Values from experiment

compound, source, heat capacity [J/(mol K)]
"Si3N4 (amorphous, film, typical process film, 298 K)", experimental, 100
BeS (298 K), experimental, 31
"Na3AlF6 (cryolite, mean over the temperature range, 289 to 328 K)", experimental, 222
Rh (fcc), experimental, 25.38
"Pt (mean over 0-100 C, 273 to 373 K)", experimental, 26.22
"S (crystalline, 273 to 373 K)", experimental, 22.4
Cu (ETP copper C11000), experimental, 24.5
"Ge (Fd-3m, diamond structure, 298.15 K)", experimental, 23.347
"Li (Im-3m, bcc)", experimental, 23.6
"Ni (polycrystal, commercial purity, 99.6% Ni, wrought, 298 K)", experimental, 26.8
W (300 K), experimental, 24.38
Ca(NO3)2(H2O)4, experimental, 346
Ni2SiO4 (298 K), experimental, 127.01
"MgSiO3 (garnet, 298 K)", experimental, 79.9
"Fe (mean over 0-100 C, technically pure iron, 273 to 373 K)", experimental, 25.9
MgAl2O4 (300 K), experimental, 116